| Material | Band-gap energy (eV) |
|---|---|
| Ca2InN | 0 |
| In2O3 | 2.8 |